Laboratory data

Experiment gives Cu0.5Co0.5Fe1.97Sm0.03O4 (Fd-3m, powder, spinel, B site, for Fe, 298 K) a hyperfine field of 49.57 T.
Experiment gives Fe0.5Co0.5 (polycrystal, α, bcc, average field, α phase of two-phase alloy, about 0.4 at% Nb dissolved, nominal Co fraction, for Fe, 300 K) a hyperfine field of 35.5 T.
Experiment gives La0.9Ca0.1FeO2.95 (octahedral site, for Fe, 295 K) a hyperfine field of 53.1 T.
Experiments find that TmFe4B (2d+2c sites, 2 B neighbours, for Fe, 300 K) has a hyperfine field of 16.9 T.
Experiment gives Y2Co14B (16k2 site, for Co, 4.2 K) a hyperfine field of 15.84 T.
Experiment gives YCo12B6 (18h site, h3 subspectrum, 0.5 wt% 57Fe, low temperature, for Fe) a hyperfine field of 16.9 T.
Experiment gives GdMn4Al8 (I4/mmm, ThMn12 type, for Gd) a hyperfine field of 10.2 T.
Experiment gives GdFe2 (for Gd, 4.2 K) a hyperfine field of 43.33 T.
Experiment gives Fe0.924Mn0.076 (polycrystal, bcc, Fe with 0 Mn nearest neighbours, for Fe, 298 K) a hyperfine field of 33.5 T.
Experiments find that AgFeS2 (I-42d, powder, chalcopyrite, for Fe, 78 K) has a hyperfine field of 38.6 T.
Experiment gives Fe (dilute impurity in iron host, for Ag) a hyperfine field of 44.7 T.
Experiments find that Fe0.7Ni0.3 (Im-3m, bcc, magnetic sextet, 86% of spectrum; rest paramagnetic, for Fe, 300 K) has a hyperfine field of 34 T.
Experiments find that Eu3Fe5O12 (garnet, octahedral a site, for Fe, 85 K) has a hyperfine field of 54.4 T.
Experiment gives PrFeO3 (Pnma, polycrystal, orthorhombic perovskite, single Fe site, for Fe, 298 K) a hyperfine field of 51.5 T.
Experiments find that Ni (at dilute Ta impurity nucleus (181W-doped Ni source), field sign negative, in polarizing external field, for Ta, 298 K) has a hyperfine field of 9 T.
Experiment gives FeOOH (akaganeite, first of three sextets, for Fe, 4.2 K) a hyperfine field of 48.9 T.